[experimental] BaF2 (Ce-activated): density = 4.9 g/cm³
[experimental] Hg2TeO3 (magnolite, calculated from X-ray cell): density = 8.108 g/cm³
[experimental] Hg3SiS2F6 (α, orthorhombic, direct experimental density): density = 6.57 g/cm³
[experimental] Pb4FeSb6S14 (P21/c, jamesonite): density = 5.7 g/cm³
[experimental] Li5SiN3 (cubic): density = 2.23 g/cm³
[experimental] Nd (288 to 293 K): density = 6.96 g/cm³
[experimental] SiC (polycrystal, dense ultra-high-purity CVD material): density = 3.21 g/cm³
[experimental] Sr2IrH5 (Fm-3m, fluorite-type metal lattice): density = 5.46 g/cm³
[experimental] Hf (P63/mmc, hcp (A3 type), 293 K): density = 13.3 g/cm³
[experimental] Gd2SiO5 (P21/c, powder, monoclinic P2_1/c): density = 6.775 g/cm³
[experimental] Mn9Al2Si8O24(OH)8 (P-1, akatoreite, measured specific gravity): density = 3.48 g/cm³
[experimental] Pu5Pt3 (P63/mcm, Mn5Si3 type): density = 15.4 g/cm³
[experimental] InP (F-43m, zincblende, 300 K): density = 4.81 g/cm³
[experimental] HgEuGeS4 (orthorhombic, calculated from lattice parameters): density = 5.454 g/cm³
[experimental] MgO (800 K): density = 3.5206 g/cm³
[experimental] U6Co (body-centered tetragonal): density = 17.7 g/cm³
[experimental] Cu(UO2)2(PO4)2(H2O)12 (torbernite, specific gravity of mineral): density = 3.2 g/cm³
[experimental] Th(SO4)2: density = 4.2 g/cm³
[experimental] Pb (cubic, specific gravity of mineral): density = 11.4 g/cm³
[experimental] U3Si2: density = 12.204 g/cm³
[experimental] SiO2 (quartz, specific gravity of pigment): density = 2.66 g/cm³
[experimental] K2PbClGa7S12 (orthorhombic, calculated from X-ray cell): density = 3.556 g/cm³
[experimental] BN (theoretical (full) density): density = 2.25 g/cm³
[experimental] Al2O3 (film, rhombohedral): density = 3.9 g/cm³
[experimental] MgSe: density = 4.268 g/cm³
[experimental] Ag2S (III, acanthite, 298 K): density = 7.254 g/cm³
[experimental] AlP (F-43m, zincblende): density = 2.424 g/cm³
[experimental] (NH4)2SO3(H2O)1 (monoclinic, 298 K): density = 1.41 g/cm³
[experimental] NbVAlTi (bcc): density = 5.59 g/cm³
[experimental] NaNdP4O12 (P21/c, monoclinic): density = 3.43 g/cm³
[experimental] H2O (P63/mmc, ice I, 273 K): density = 0.918 g/cm³
[experimental] CsCl (cubic): density = 3.988 g/cm³